Experimental results

- Na2HPO4 (at 589 nm, nahpoite, least principal value): refractive index (lab-measured) 1.49
- LiH2PO3 (at 1064 nm, greatest principal value): refractive index (lab-measured) 1.541
- CaMn2(BeSiO4)3 (P21/c, at 589 nm, trimerite, middle principal value): refractive index (lab-measured) 1.72
- InP (at 619.9 nm): refractive index (lab-measured) 3.55
- LiTaO3 (at 633 nm, ferroelectric, 3m, in the basal plane): refractive index (lab-measured) 2.176
- GaP (at 640 nm): refractive index (lab-measured) 3.36
- Ni (at 1060 nm, 298 K): refractive index (lab-measured) 2.62
- BaAl2Si2O8 (at 589 nm, hexagonal celsian, synthetic, 96 mol% celsian, in the basal plane): refractive index (lab-measured) 1.573
- KAl2(AlSi3O10)(OH)2 (at 612.5 nm, muscovite, slow ray, 48.68 um thick sheet): refractive index (lab-measured) 1.598
- Ni2Si (film, at 590.4 nm, polycrystalline film): refractive index (lab-measured) 2.027
- Pd (at 886 nm): refractive index (lab-measured) 2.34
- Na4Mg9Al4Cl12(OH)22 (at 589 nm, koenenite, along c): refractive index (lab-measured) 1.55
- Ge (near band gap, long-wavelength side, 300 K): refractive index (lab-measured) 4.1
- Na6P2Mo5O23(H2O)14 (at 589 nm, greatest principal value): refractive index (lab-measured) 1.652
- LiNb0.19Ta0.81O3 (at 589.3 nm, in the basal plane, 293 K): refractive index (lab-measured) 2.2057
- CaCuSi4O10 (at 589 nm, cuprorivaite, in the basal plane): refractive index (lab-measured) 1.636
- C (film, at 633 nm, diamond-like carbon): refractive index (lab-measured) 2.49
- NaNO2 (at 643.8 nm, along a): refractive index (lab-measured) 1.3442
- GaAs (at 785 nm): refractive index (lab-measured) 3.693
- NaCa3(UO2)(CO3)3(SO4)F(H2O)10 (at 589 nm, schroeckingerite, least principal value): refractive index (lab-measured) 1.489
- Mn4(AsO4)(OH)6 (at 589 nm, jarosewichite, greatest principal value): refractive index (lab-measured) 1.805
- Fe2O3 (R-3c, at 589 nm, hematite, in the basal plane, 298 K): refractive index (lab-measured) 3.22
- Pb5(AsO4)3Cl (at 405 nm, mimetite, along c): refractive index (lab-measured) 2.239
- ZnO (at 589 nm, hexagonal): refractive index (lab-measured) 2.01